Measured properties

Researchers measured Na2Cr2O7(H2O)2 (monoclinic) and found that its monoclinic angle β is 94.9 °.
Researchers measured Pd3Pb2S2 (laflammeite, monoclinic, natural mineral) and found that its monoclinic angle β is 134.38 °.